B4C (boron carbide, 100 g load) was studied experimentally, and its Knoop hardness equals 3490 kgf/mm². As measured, ZnGeP2 is found to have a Knoop hardness of 980 kgf/mm². As measured, Al2O3 (grains in Al2O3-TiC composite, approximate) is found to have a Knoop hardness of 2100 kgf/mm². As measured, SiC is found to have a Knoop hardness of 2540 kgf/mm². TiB2 (100 g load) was studied experimentally, and its Knoop hardness equals 2710 kgf/mm². Al2O3 (R-3c, corundum (ruby), ruby, about 0.05% Cr) was studied experimentally, and its Knoop hardness equals 2000 kgf/mm². CaF2 (Fm-3m, fluorite, 500 g load) was studied experimentally, and its Knoop hardness equals 158 kgf/mm². Nb (Im-3m, (001) face, bcc, along [100]) was studied experimentally, and its Knoop hardness equals 81 kgf/mm². As measured, SiC (ceramic, density 3.17 g/cm3) is found to have a Knoop hardness of 2500 kgf/mm². As measured, C (Fd-3m, (110) face, diamond, 300 K) is found to have a Knoop hardness of 11500 kgf/mm². WC (approximate) was studied experimentally, and its Knoop hardness equals 1980 kgf/mm². As measured, Co2B (tetragonal) is found to have a Knoop hardness of 1150 kgf/mm². As measured, TiC is found to have a Knoop hardness of 2500 kgf/mm². As measured, TiB2 (P6/mmm, ceramic, HK0.1, >95% dense, 1273 K) is found to have a Knoop hardness of 700 kgf/mm². As measured, W (Im-3m, (110) face, bcc, along [1-10]) is found to have a Knoop hardness of 360 kgf/mm². BN (F-43m, zincblende, 100 g load, approximate) was studied experimentally, and its Knoop hardness equals 4500 kgf/mm². Fe was studied experimentally, and its Knoop hardness equals 61 kgf/mm². B (100 g load, 99.9% pure crystalline) was studied experimentally, and its Knoop hardness equals 3300 kgf/mm². As measured, LiF (Fm-3m, (110) face, rocksalt, along [1-10]) is found to have a Knoop hardness of 116 kgf/mm². USi3 (25 g load) was studied experimentally, and its Knoop hardness equals 485 kgf/mm². As measured, Ti ((0001) face, α, 100 g load, crystal C) is found to have a Knoop hardness of 92 kgf/mm². CrB2 (P6/mmm, AlB2 type, 100 g load) was studied experimentally, and its Knoop hardness equals 1700 kgf/mm². C (diamond, approximate, man-made abrasive) was studied experimentally, and its Knoop hardness equals 7000 kgf/mm². SiC (synthetic abrasive) was studied experimentally, and its Knoop hardness equals 2450 kgf/mm². LiB3O5 was studied experimentally, and its Knoop hardness equals 600 kgf/mm². As measured, MgAl2O4 (Fd-3m, ceramic, spinel) is found to have a Knoop hardness of 1640 kgf/mm². ZrC ((001) face, along [1-10], 298 K) was studied experimentally, and its Knoop hardness equals 2250 kgf/mm². As measured, Al2O3 (R-3c, corundum, in the basal plane) is found to have a Knoop hardness of 1660 kgf/mm². As measured, SiC (F-43m, 3C) is found to have a Knoop hardness of 2900 kgf/mm². As measured, UO2 (approximate, stoichiometric O/U = 2.0, 298 K) is found to have a Knoop hardness of 650 kgf/mm². U (polycrystal, α, alpha-rolled, transverse specimen, 1000 g load) was studied experimentally, and its Knoop hardness equals 240 kgf/mm². As measured, SiC is found to have a Knoop hardness of 3000 kgf/mm².